[experimental] KAlSiO4 (at 589 nm, kalsilite): refractive index = 1.542
[experimental] YAlO3 (at 1000 nm, least principal value, 293 K): refractive index = 1.9111
[experimental] Al23O27N5 (ceramic, at 589 nm, γ-AlON): refractive index = 1.793
[experimental] Al2O3 (R-3c, at 589 nm, corundum, natural ruby, Pakistan, in the basal plane): refractive index = 1.77
[experimental] Ca2ThSi8O20 (at 589 nm, ekanite, natural crystalline, non-metamict, in the basal plane): refractive index = 1.58
[experimental] NaYCO3F2 (at 589 nm, middle principal value): refractive index = 1.543
[experimental] Au (at 1510 nm, 298 K): refractive index = 0.54
[experimental] CaSiO3 (at 589 nm, wollastonite, anisotropic crystal): refractive index = 1.63